Measured properties

Fe ((100) face, initial heat, dissociative chemisorption, for N2, 373 to 773 K) | lab-measured | heat of adsorption 222 kJ/mol
Ti (polycrystal, zero coverage limit, for CO, 298 K) | lab-measured | heat of adsorption 640 kJ/mol
Ti (dissociative adsorption, for CO, 298 K) | lab-measured | heat of adsorption 627.6 kJ/mol
C (powder, graphite, initial differential heat, atomically clean surface, largely irreversible adsorption, for butene-1 (C4H8)) | lab-measured | heat of adsorption 92 kJ/mol
Al2O3 (differential heat near zero coverage, from helium, chromatographic adsorbent, for C2H4) | lab-measured | heat of adsorption 23 kJ/mol
Pt ((100) face, low coverage, reconstructed hex surface, for CO) | lab-measured | heat of adsorption 106 kJ/mol
C (powder, graphite, isosteric, zero coverage, graphitized carbon black (Carbopack C), for C5H12) | lab-measured | heat of adsorption 41.7 kJ/mol
Ta (film, initial heat, dissociative adsorption, for N2, 298 K) | lab-measured | heat of adsorption 590 kJ/mol
Ag ((111) face, molecular, initial, stronger of two states listed, for O2) | lab-measured | heat of adsorption 38 kJ/mol
Cr2O3 ((001) face, for O2) | lab-measured | heat of adsorption 93.5 kJ/mol
Ge (initial heat of chemisorption, for O2) | lab-measured | heat of adsorption 543.6 kJ/mol
Mo (polycrystal, for O2) | lab-measured | heat of adsorption 719 kJ/mol
Pt ((111) face, dissociative, zero-coverage limit, per O2 molecule, for O2) | lab-measured | heat of adsorption 335 kJ/mol
Mo (polycrystal, zero coverage limit, for CO, 298 K) | lab-measured | heat of adsorption 310 kJ/mol
Pd ((100) face, initial heat, reversible adsorption, for C2H4, 300 K) | lab-measured | heat of adsorption 73 kJ/mol
Ni ((111) face, initial heat, given as desorption activation energy, for O2) | lab-measured | heat of adsorption 470 kJ/mol
Pd ((110) face, fcc, initial or plateau value at low coverage, for H2) | lab-measured | heat of adsorption 103 kJ/mol
W ((111) face, initial heat, low coverage, for H2) | lab-measured | heat of adsorption 155 kJ/mol
Ta (polycrystal, zero coverage limit, for O2, 298 K) | lab-measured | heat of adsorption 890 kJ/mol
W (film, initial heat, dissociative chemisorption, for N2, 298 K) | lab-measured | heat of adsorption 397 kJ/mol
Pt ((110) face, initially clean surface, for NO) | lab-measured | heat of adsorption 160 kJ/mol
Co (polycrystal, low coverage, for CO2, 298 K) | lab-measured | heat of adsorption 152 kJ/mol
Ir (polycrystal, low coverage, for H2, 298 K) | lab-measured | heat of adsorption 109 kJ/mol
FeAsO4 (powder, butadiene, strong adsorption sites, for C4H6) | lab-measured | heat of adsorption 101.6 kJ/mol